{"formula": "CaCO3 (calcite, at 0.01 MHz, in the basal plane, 298 K)", "source": "experimental", "static permittivity": 8.5}
{"formula": "EuW0.5Ti1.5O6 (ceramic, microwave frequency)", "source": "experimental", "static permittivity": 39}
{"formula": "(La0.6667TiO3)0.6(LaAlO3)0.4 (ceramic, perovskite, at microwave frequency)", "source": "experimental", "static permittivity": 40}
{"formula": "PbTiO3 (film, sputtered film on MgO substrate, preferred orientation)", "source": "experimental", "static permittivity": 98}
{"formula": "SiO2 (amorphous, fused silica, at 100 MHz, 293 K)", "source": "experimental", "static permittivity": 3.8}
{"formula": "Ge (near-intrinsic, 300 K)", "source": "experimental", "static permittivity": 16}
{"formula": "Ba3LaNb3O12 (ceramic, 12R hexagonal perovskite, microwave frequency)", "source": "experimental", "static permittivity": 44}
{"formula": "LiTaO3 (high frequency (radio frequency or higher), along c)", "source": "experimental", "static permittivity": 43}
{"formula": "Al2O3 (amorphous, film, pyrolytic high-temperature film)", "source": "experimental", "static permittivity": 8.5}
{"formula": "Na0.4975K0.4975Sr0.005Nb0.995Ti0.005O3 (ceramic, 98.4% dense)", "source": "experimental", "static permittivity": 412}
{"formula": "TiO2 (amorphous, film, approximate value)", "source": "experimental", "static permittivity": 20}
{"formula": "ZnO (P63mc, wurtzite, clamped, in the basal plane)", "source": "experimental", "static permittivity": 8.2}
{"formula": "SiO2 (quartz, constant stress, along c)", "source": "experimental", "static permittivity": 5}
{"formula": "CaF2 (fluorite, natural mineral)", "source": "experimental", "static permittivity": 7.1}
{"formula": "Sr(Y0.5Nb0.5)O3 (Pnma, ceramic, orthorhombic Pnma, microwave frequency)", "source": "experimental", "static permittivity": 32}
{"formula": "HfO2 (film, 10 nm film on Si, annealed at 450 C, 298 K)", "source": "experimental", "static permittivity": 20}
{"formula": "NiFe2O4 (Fd-3m, polycrystal, spinel, 298 K)", "source": "experimental", "static permittivity": 8.9}
{"formula": "CaCO3 (aragonite, at about 100 MHz, along a)", "source": "experimental", "static permittivity": 9.9}
{"formula": "Al2O3 (film, polycrystalline film, approximate value)", "source": "experimental", "static permittivity": 12}
{"formula": "HfO2 (film, orthorhombic ferroelectric, approximate value, polycrystalline film)", "source": "experimental", "static permittivity": 30}
{"formula": "ZnS (mechanically clamped (constant strain), along a)", "source": "experimental", "static permittivity": 8.3}
{"formula": "Na0.8Ca0.2Al1.2Si2.8O8 (ceramic, at microwave frequency)", "source": "experimental", "static permittivity": 6}
{"formula": "BaTiO3 (tetragonal perovskite, approximate, along a, 298 K)", "source": "experimental", "static permittivity": 4000}
{"formula": "GaAs (high-resistivity)", "source": "experimental", "static permittivity": 13}